compound & method & Knoop hardness [GPa] \\
\hline
B4C (50 g load) & experiment & 34.4 \\
TiB2 (P6/mmm, AlB2 type) & experiment & 31.87 \\